Laboratory data

Task: give the experimental result for AlPS4 (β, orthorhombic).
Answer: unit cell c = 9.189 Å

Q: What unit cell has been measured for NH4ClO4 (H0_5 type, 528 K)?
A: a = 7.67 Å.

Q: What unit cell has been measured for Na11Sn2PS12 (tetragonal)?
A: a = 13.588 Å, c = 27.155 Å.

Q: What unit cell has been measured for BaTiO3 (powder, tetragonal)?
A: a = 4.002 Å, c = 4.017 Å.

Q: What unit cell has been measured for Cs2CrF6 (cubic)?
A: a = 9 Å.

Q: What unit cell has been measured for CdPd3O4 (Pm-3n, powder, NaxPt3O4 type)?
A: a = 5.742 Å.

Task: give the experimental result for Ce0.8Sm0.2O1.9.
Answer: unit cell a = 5.437 Å

Q: What unit cell has been measured for Pu (β, body-centred monoclinic)?
A: a = 9.284 Å, b = 10.463 Å, c = 7.859 Å.

Q: What unit cell has been measured for La1.7Sr0.3Ca0.9Y0.1Cu2O6 (I4/mmm, ceramic, 326 structure, tetragonal, nominal composition, O2-HIP annealed)?
A: a = 3.827 Å, c = 19.541 Å.

Task: give the experimental result for InN (P63mc, film, wurtzite, c-axis oriented on sapphire).
Answer: unit cell a = 3.54 Å, c = 5.705 Å

Q: What unit cell has been measured for Na3AlF6 (cryolite)?
A: b = 5.6 Å, c = 7.8 Å.

Q: What unit cell has been measured for Ca14Nb2(Si2O7)4O6F2 (niocalite)?
A: a = 10.863 Å, b = 10.431 Å, c = 7.37 Å.